Measured properties

By experiment, one obtains for Fe4N (powder, fcc) a Curie temperature of 490 °C.
By experiment, one obtains for MgFe2O4 (Fd-3m, polycrystal, spinel, slowly cooled) a Curie temperature of 380 °C.
By experiment, one obtains for Fe3O4 (inverse spinel, bulk) a Curie temperature of 585 °C.
Measurements on SrMn2Fe16O27 (P63/mmc, W-type hexaferrite) yield a Curie temperature of 430 °C.
Measurements on GdCo5 (P6/mmm, CaCu5 type) yield a Curie temperature of 740 °C.
Measurements on CrO2 (P42/mnm, powder, rutile, particles heated in reducing nitrogen-methanol vapour at 200 C, raised above normal value) yield a Curie temperature of 130.4 °C.
Measurements on Fe0.51Co0.49 (50% Co, taken as weight percent) yield a Curie temperature of 980 °C.
Measurements on Ni0.9818Mn0.0182 (polycrystal) yield a Curie temperature of 332 °C.
Measurements on Fe81.3Ga18.7 (bcc) yield a Curie temperature of 680 °C.
By experiment, one obtains for Mn2Sn a Curie temperature of 0 °C.
By experiment, one obtains for Fe2.27Ti0.58Al0.07Mg0.06Mn0.02O4 (Fd-3m, spinel, synthetic equivalent of primary titanomagnetite) a Curie temperature of 125 °C.
By experiment, one obtains for MnFe2O4 (spinel) a Curie temperature of 330 °C.
Measurements on NiFe2O4 (spinel) yield a Curie temperature of 595 °C.
Measurements on Co (Fm-3m, fcc) yield a Curie temperature of 1121 °C.
By experiment, one obtains for NiAl0.45Fe1.55O4 (spinel) a Curie temperature of 465 °C.
By experiment, one obtains for Y1.1Sm0.3Lu0.7Ca0.9Fe4.1Ge0.9O12 (Ia-3d, film, garnet) a Curie temperature of 200 °C.
Measurements on Mn3.944Zn0.056N0.986 (powder, perovskite type) yield a Curie temperature of 460 °C.
Measurements on Fe0.51Ni0.49 (nominal 50% Ni-50% Fe alloy, approximate value) yield a Curie temperature of 500 °C.
By experiment, one obtains for Fe0.361Ni0.639 a Curie temperature of 612 °C.
By experiment, one obtains for Y1.4Sm0.3Lu0.4Ca0.9Fe4.1Ge0.9O12 (Ia-3d, film, garnet) a Curie temperature of 195 °C.
Measurements on Y3Al0.5Fe4.5O12 (garnet) yield a Curie temperature of 200 °C.
Measurements on Fe7S8 yield a Curie temperature of 325 °C.
Measurements on Ni0.8095Fe0.1595Mo0.0310 yield a Curie temperature of 400 °C.
Measurements on Fe78Si10B12 (amorphous) yield a Curie temperature of 425 °C.
By experiment, one obtains for Pd3Fe (atomically disordered) a Curie temperature of 224 °C.
By experiment, one obtains for Co0.04Fe1.96O3 (powder, cubic) a Curie temperature of 525 °C.
Measurements on Mn29Zn17.5Fe107O207 yield a Curie temperature of 167 °C.
By experiment, one obtains for Sm0.5Zr0.5Fe10Si2 (I4/mmm, ThMn12 type, nominal composition) a Curie temperature of 301 °C.
By experiment, one obtains for Fe (technically pure iron) a Curie temperature of 770 °C.
By experiment, one obtains for Ni0.777Fe0.223 (polycrystal, solid solution, composition converted from nominal wt%, annealed in H2 and quenched from 600 C) a Curie temperature of 600 °C.
By experiment, one obtains for Fe2O3 (hematite, weak ferromagnetism of canted antiferromagnet) a Curie temperature of 675 °C.
Measurements on Fe40Ni38Mo4B18 (amorphous) yield a Curie temperature of 353 °C.